Values from experiment

Cd10(PO4)6Br2 (apatite, incommensurately modulated superstructure cell) by measurement -> unit cell a = 16.93 Å, c = 6.45 Å